[measured] CoSi2 (lattice diffusion, for Co): activation energy of diffusion = 2.78 eV
[measured] Ta (α, for H, 283 to 473 K): activation energy of diffusion = 0.16305 eV